[measured] Ni0.5Zn0.5Fe2O4: Young's modulus = 180 GPa
[measured] YBa2Cu3O7 (orthorhombic, TSMG-textured, 300 K): Young's modulus = 193 GPa
[measured] MgO (ceramic, typical value): Young's modulus = 276 GPa
[measured] SiC (ceramic, 1260 K): Young's modulus = 400 GPa